Laboratory data

compound, source, unit cell
Tl2Fe3S4 (Cs2Mn3S4 type), experimental, "a = 5.397 Å, b = 10.587 Å, c = 13.313 Å"
"PbSnS2 (teallite, GeS type, 298 K)", experimental, "a = 4.266 Å, b = 11.419 Å, c = 4.09 Å"
SrSi2O2N2, experimental, "a = 7.08 Å, b = 7.231 Å, c = 7.255 Å"
"CuTi2S4 (Fd-3m, spinel)", experimental, a = 9.994 Å
"Cu3Ge (ε1, orthorhombic Ag3Sn type)", experimental, "a = 2.645 Å, b = 4.549 Å, c = 4.19 Å"
Tm2Ni3Al7 (hexagonal), experimental, "a = 17.85 Å, c = 4.048 Å"
"HfN (powder, cubic, combustion-synthesized powder)", experimental, a = 4.51 Å
Ca2Fe10O17 (hexagonal), experimental, "a = 6.01 Å, c = 22.4 Å"